Laboratory data

Experiments find that TiBr3 (R-3, BiI3 type, 298 K) has a standard entropy of 42 cal/(mol K). Experiments find that CeO2 (cerianite, 298 K) has a standard entropy of 15 cal/(mol K).